Experimental results

- EuI2 (EuI2 type): melting point (lab-measured) 580 °C